Researchers measured DyBa2Cu4O8 (R1-2-4 structure, 2-D ordering of Dy moments) and found that its magnetic order is antiferromagnetic.
Researchers measured NpCoGa5 (A-type, q = (0 0 1/2)) and found that its magnetic order is antiferromagnetic.
Researchers measured Tl3CrS3 (powder) and found that its magnetic order is ferromagnetic.
Researchers measured NdFe4P12 and found that its magnetic order is ferromagnetic.
When Ni85P15 (amorphous, weakly ferromagnetic) is measured, the magnetic order is ferromagnetic.
When NaOsO3 is measured, the magnetic order is antiferromagnetic.
When CeS1.46 (I-43d, Th3P4 type) is measured, the magnetic order is ferromagnetic.
Researchers measured Fe3Ga and found that its magnetic order is ferromagnetic.
When MnAu (ordered bcc, tetragonally distorted below the Néel temperature) is measured, the magnetic order is antiferromagnetic.
Researchers measured La2CuO4 (undoped) and found that its magnetic order is antiferromagnetic.
Researchers measured K3Fe(CN)6 and found that its magnetic order is antiferromagnetic.
Researchers measured KMnF4 (canted, net moment along c) and found that its magnetic order is antiferromagnetic.
Researchers measured Ba6Ce2Au4Si42 (Pm-3n, type-I clathrate) and found that its magnetic order is ferromagnetic.
When PrFeO3 (perovskite) is measured, the magnetic order is antiferromagnetic.
When Ca2CuO2Cl2 (tetragonal) is measured, the magnetic order is antiferromagnetic.
When Ho(Rh0.65Ir0.35)4B4 (inferred from anomaly shape, two transitions) is measured, the magnetic order is antiferromagnetic.